With a band gap of about 3.1 eV, LaOCuS is a wide-gap material. With a band gap of around 3.1 eV, ZnDy2S4 is a wide-gap material. The band gap of NaSn0.5Fe0.5S2 is around 1.5 eV. What is the band gap of digallium trisulfide (Ga2S3)? It is about 2.84 eV.